As measured, AgI (α, for Ag) is found to have an activation energy of ionic conduction of 0.06 eV. Pb0.90Sn0.10F2.20 (for F) was studied experimentally, and its activation energy of ionic conduction equals 0.37 eV. As measured, PbBr2 (from sigma T fit, 503 to 603 K) is found to have an activation energy of ionic conduction of 0.71 eV. (Mg0.91Fe0.09)2SiO4 (olivine, high-temperature term of two-exponential fit, oxygen partial pressure 1e-4 Pa, natural sample, for Mg, 1000 to 1770 K) was studied experimentally, and its activation energy of ionic conduction equals 4.2 eV.